Laboratory data

CoBr2(H2O)6 | measured | magnetic order antiferromagnetic
TbSb (Fm-3m, type II, moments parallel to k) | measured | magnetic order antiferromagnetic
ZnFe2O4 (franklinite) | measured | magnetic order antiferromagnetic
NdFe0.67Si1.33 (P6/mmm, AlB2 type) | measured | magnetic order ferromagnetic
Fe2O3 (γ, spinel type) | measured | magnetic order ferrimagnetic
Nb2Co4O9 (P-3c1) | measured | magnetic order antiferromagnetic
Pd0.98Mn0.02 | measured | magnetic order ferromagnetic
Fe7Si8O22(OH)2 (grunerite, ferromagnetic ribbons coupled antiferromagnetically, spins canted below 8 K) | measured | magnetic order antiferromagnetic
MnNi (ordered f.c. tetragonal, c/a < 1) | measured | magnetic order antiferromagnetic
MnZn3 (α) | measured | magnetic order antiferromagnetic
Ce3Sn7 (Ce3Sn7 type) | measured | magnetic order antiferromagnetic
Al2Mn2O7 (P2/m, monoclinic layered perovskite) | measured | magnetic order ferromagnetic
Co5As2 | measured | magnetic order ferromagnetic
LuCrO3 (canted) | measured | magnetic order antiferromagnetic
CrAs (Pnma, MnP type, double helical) | measured | magnetic order antiferromagnetic
NiBr2 (R-3m, trigonal) | measured | magnetic order antiferromagnetic
Y2Ni7 (weak itinerant) | measured | magnetic order ferromagnetic
FeCl2 (rhombohedral) | measured | magnetic order antiferromagnetic
Mn3SbN (tetragonal) | measured | magnetic order ferromagnetic
Co1.8Zn0.2TiO4 (Fd-3m, spinel) | measured | magnetic order ferrimagnetic
CaCrO3 (orthorhombic perovskite, with weak ferromagnetic component) | measured | magnetic order antiferromagnetic
FeCl2 | measured | magnetic order antiferromagnetic
La0.25Ca0.75Mn0.93Cr0.07O3 (polycrystal, charge-ordered ground state) | measured | magnetic order antiferromagnetic
K0.8Fe1.6Se2 (blocked AFM order) | measured | magnetic order antiferromagnetic
Gd (bulk) | measured | magnetic order ferromagnetic
CoNb2O6 (Pbcn, powder, 2 K) | measured | magnetic order antiferromagnetic
LaFeAsO (spin density wave, metallic) | measured | magnetic order antiferromagnetic
Tb(Ni0.6Co0.4)2B2C | measured | magnetic order antiferromagnetic
FeCl2 (zero field, metamagnetic transition at 10.5 kOe, 4.2 K) | measured | magnetic order antiferromagnetic
CrI3 (monoclinic stacking, bilayer, A-type, no applied pressure) | measured | magnetic order antiferromagnetic
NiF2 (P42/mnm, rutile, with weak ferromagnetism, spins perpendicular to tetragonal axis) | measured | magnetic order antiferromagnetic
UAl8Mn4 (I4/mmm, ThMn12 type) | measured | magnetic order antiferromagnetic